Reported measurements

In the laboratory, Ce2O3 (298 K) shows a heat capacity of 115 J/(mol K). In the laboratory, PbF2 shows a heat capacity of 74 J/(mol K). According to lab measurements, Al2O3 (R-3c, sapphire, 298.1 K) has a heat capacity of 79 J/(mol K). In the laboratory, BaI2 (Pnma, C23, 298 K) shows a heat capacity of 78 J/(mol K). According to lab measurements, Mg3Si2O5(OH)4 (chrysotile) has a heat capacity of 304 J/(mol K). In the laboratory, BeO (ceramic, 293 K) shows a heat capacity of 25 J/(mol K). According to lab measurements, Co (P63/mmc, hcp, 293 K) has a heat capacity of 24 J/(mol K). In the laboratory, KMnO4 (298 K) shows a heat capacity of 119 J/(mol K). In the laboratory, W (bcc) shows a heat capacity of 25 J/(mol K). According to lab measurements, MnSiO3 (α, 298 K) has a heat capacity of 86 J/(mol K). In the laboratory, CaC2 (I4/mmm, tetragonal C11, 298 K) shows a heat capacity of 62 J/(mol K). In the laboratory, Mn3C (298.15 K) shows a heat capacity of 94 J/(mol K). According to lab measurements, Si (cubic, 300 K) has a heat capacity of 20 J/(mol K). In the laboratory, Al (fcc, mean over 273-373 K, 273 to 373 K) shows a heat capacity of 25 J/(mol K). According to lab measurements, Cs (Im-3m, bcc, 298 K) has a heat capacity of 32 J/(mol K). According to lab measurements, SiC (F-43m, 3C, 298 K) has a heat capacity of 27 J/(mol K).